| compound | density [g/cm³], measured |
|---|---|
| MgSO4(H2O)6 (hexahydrite) | 1.76 |
| FeIn2S4 (Fd-3m, indite, calculated from X-ray cell) | 4.67 |
| KAlSi3O8 (C2/m, orthoclase, X-ray density from cell) | 2.57 |
| Ni0.624Fe0.176Rh0.2 (Fm-3m, polycrystal, fcc) | 9.43 |
| Ga (Cmce, α, solid at melting point, 303 K) | 5.904 |
| Ca3PbZn4(SiO4)4 (P21/m, esperite, measured specific gravity) | 4.28 |
| CdTe (cubic, 298 K) | 5.8544 |
| Fe (293 K) | 7.84 |
| TaS2 (P63/mmc, hexagonal) | 6.86 |
| ThC (cubic) | 10.67 |
| Cu2FeSnS4 (stannite, specific gravity of mineral) | 4.4 |
| NiP3 | 4.212 |
| HfC (ceramic) | 12.65 |
| CaMn2O4 (marokite) | 4.64 |
| Pt (rounded to integer) | 21 |
| Ta3Be2 | 13.27 |
| (NH4)2Mn(SO4)2(H2O)6 (monoclinic) | 1.83 |
| Ca3Al2O6 (cubic, theoretical (full) density) | 3 |
| KAlSi3O8 (C2/m, sanidine, from X-ray cell) | 2.578 |
| MnSiO3 | 3.58 |
| Nd2S3 (β) | 5.16 |
| SiO2 (amorphous, film, wet thermal oxide) | 2.2 |
| ZnF2 (P42/mnm, rutile, 298 K) | 4.952 |
| CsIn(SO4)2(H2O)12 | 2.212 |
| Co3(AsO4)2(H2O)8 (erythrite, specific gravity) | 3.06 |
| Ag4MnSb2S6 (P21/c, samsonite) | 5.51 |
| Zn3B4O9 (triclinic crystalline form) | 4.22 |
| Cu (polycrystal, commercial tough-pitch copper, 99.90% Cu minimum) | 8.94 |
| ThSi (orthorhombic, theoretical (X-ray) density) | 8.92 |
| Ne (solid, at the triple point, 24.56 K) | 1.44 |
| MgSiO3 (I41/a, garnet, from X-ray cell) | 3.513 |
| La3Ta0.5Ga5.3Al0.2O14 (P321, langasite type, 298 K) | 6.07 |